By experiment, one obtains for PbSe (Fm-3m, rock-salt, 300 K) a refractive index of 4.8. Measurements on Na6OSiO4 (at 589 nm, least principal value) yield a refractive index of 1.524. By experiment, one obtains for KBF4 (rhombic, greatest principal value) a refractive index of 1.325. By experiment, one obtains for Na2B4O7(H2O)5 (at 589 nm, tincalconite, in the basal plane) a refractive index of 1.461. Measurements on NH4PO3 (at 589 nm, least principal value) yield a refractive index of 1.49. By experiment, one obtains for Se (at 1060 nm, trigonal (32), along c, 293 K) a refractive index of 3.61. Measurements on CaCO3 (P63/mmc, at 589 nm, vaterite, synthetic, along c) yield a refractive index of 1.65. Measurements on Mn2SiO4 (at 589 nm, tephroite, least principal value) yield a refractive index of 1.759. Measurements on K2SO4 (at 656 nm, orthorhombic, least principal value) yield a refractive index of 1.4916. Measurements on SiO2 (at 1064 nm, α-quartz, in the basal plane) yield a refractive index of 1.5341. By experiment, one obtains for Na2ZrSi6O15(H2O)3 (at 589 nm, elpidite, single tabulated index) a refractive index of 1.565. Measurements on ZnTe (at 632.8 nm) yield a refractive index of 2.984. Measurements on Se (P3121, at 589 nm, trigonal, in the basal plane) yield a refractive index of 3. Measurements on Al2O3 (R-3c, at 706.5 nm, ruby, ruby, 0.05 wt% Cr, in the basal plane, 295 K) yield a refractive index of 1.763. By experiment, one obtains for K2ZrF6 (at 589 nm, monoclinic) a refractive index of 1.466. By experiment, one obtains for Al (at 600 nm, 298 K) a refractive index of 1.1414.